compound, source, Pockels coefficient [pm/V]
"Bi4(GeO4)3 (r41, unclamped, 450 to 620 nm)", measured, 1.03
"LiNbO3 (at 632.8 nm, r33, unclamped, 373 K)", measured, 32.2
"LiTaO3 (at 3390 nm, effective rc, clamped)", measured, 22.3
"K0.48Na0.48Li0.04Nb0.96Bi0.04O3 (ceramic, perovskite, effective linear coefficient r_c, poled ceramic)", measured, 120
"HgS (at 3390 nm, r11, unclamped)", measured, 4.2
"KH2PO4 (at 633 nm, r63)", measured, 10.5
"ZnSe (F-43m, at 546 nm, zincblende, r41, unclamped)", measured, 2
"K2Mn2(SO4)3 (at 453 nm, r41)", measured, 2